Values from experiment

When W2B5 (theoretical (X-ray) density) is measured, the density is 13.17 g/cm³.

Researchers measured In(OH)SO4(H2O)2 (P21/m) and found that its density is 3 g/cm³.

When Al (commercial purity 1100-O, annealed) is measured, the density is 2.71 g/cm³.

When VOSO4(H2O)6 (stanleyite) is measured, the density is 1.95 g/cm³.